Laboratory data

compound, source, quadrupole splitting [mm/s]
Fe2O3(H2O)2 (for Fe), measured, 0.64
"Ti0.72Fe2.28O4 (Fd-3m, spinel, Fe3+ doublet, paramagnetic state, for Fe, 423 K)", measured, 0.06
"CsFeF4 (α, magnetically ordered state, from Zeeman lines, for Fe, 78 K)", measured, 1.6
"CaTi0.70Fe0.30O2.85 (tetrahedral site, for Fe, 295 K)", measured, 1.5